Laboratory data

compound & method & heat capacity [J/(mol K)] \\
\hline
SiO2 (amorphous) & experiment & 48.6 \\